Values from experiment

SiO2 (amorphous, film, zero oxide field, with Au) was studied experimentally, and its Schottky barrier for electrons equals 4.1 eV.

As measured, GaAs (n-type, oxidised surface, interfacial oxide layer present, with Au) is found to have a Schottky barrier for electrons of 1.03 eV.